Reported measurements

compound, source, density [g/cm³]
"Bi3GaSb2O11 (cubic, experimental)", measured, 8.66
"KGaSnSe4 (β, monoclinic, composition K0.996Ga1.038Sn0.963Se4)", measured, 4.218
"Cu2Fe0.5Zn0.5SnS4 (tin pyrites (stannite), natural mineral, specific gravity, 0.16% gangue)", measured, 4.522
Gd2(SO3)3(H2O)3 (triclinic), measured, 3.82
"K2BaCu(NO2)6 (Fmmm, orthorhombic)", measured, 2.871
Ga, measured, 5.918
KNb2O5F (tetragonal bronze), measured, 4.28
"Ir (Fm-3m, fcc, 298 K)", measured, 22.55
"CaSO4(H2O)2 (C2/c, gypsum, specific gravity of mineral)", measured, 2.3
Pr (293 K), measured, 6.782
"FeIn2S4 (Fd-3m, indite, calculated from X-ray cell)", measured, 4.67
K2SnO3(H2O)3 (298 K), measured, 3.197
"CrO2 (P42/mnm, rutile)", measured, 4.89
"MoO2.4F0.6 (Pm-3m, cubic ReO3 structure, directly measured density)", measured, 4.11
ZnLa2Se4 (calculated (crystallographic) density), measured, 5.68
"ThO2 (Fm-3m, thorianite)", measured, 9.991
Na5P3O10, measured, 2.52
"As (yellow (γ), approximate value)", measured, 2
"SiO2 (α-tridymite (high-temperature form, hexagonal), 473 K)", measured, 2.22
"Tb (P63/mmc, α, hcp, 293 K)", measured, 8.252
"NbC (Fm-3m, B1 (rock salt))", measured, 7.78
"Ba4OCl6 (P63mc, X-ray density)", measured, 4.01
NiS (millerite), measured, 5.5
Gd46Co54 (amorphous), measured, 8.4